- Si (typical value): Poisson's ratio (experimental) 0.22
- TiO2 (rutile, isotropic polycrystalline average): Poisson's ratio (experimental) 0.29
- Si3N4 (ceramic, hot-pressed NC-132, with sintering additive, uncorroded): Poisson's ratio (experimental) 0.28
- Al2O3 (ceramic, 99.9% alumina, commercial grade): Poisson's ratio (experimental) 0.22
- Al66Mn11Ti23: Poisson's ratio (experimental) 0.19
- SrO (Fm-3m, rock salt, Hill average from single-crystal constants, 300 K): Poisson's ratio (experimental) 0.212
- Se (amorphous): Poisson's ratio (experimental) 0.315
- Al6Si2O13 (ceramic, mullite): Poisson's ratio (experimental) 0.25
- Si4Al2O2N6 (ceramic, β-sialon): Poisson's ratio (experimental) 0.288
- Ti (commercially pure, grade 2): Poisson's ratio (experimental) 0.32
- Al5BO9 (ceramic, 99% dense): Poisson's ratio (experimental) 0.258
- MgO (transverse strain along cube axis; derived from single-crystal elastic constants, along [100]): Poisson's ratio (experimental) 0.24
- V: Poisson's ratio (experimental) 0.363
- Ge25Se75 (amorphous, 293 K): Poisson's ratio (experimental) 0.281
- Ta (bcc, soft annealed): Poisson's ratio (experimental) 0.35
- NaClO3 (cubic, Hill average of single-crystal constants, 298 K): Poisson's ratio (experimental) 0.271